TiC (polycrystal, cubic, isotropic average from single-crystal data, 293 K) | lab-measured | Young's modulus 437 GPa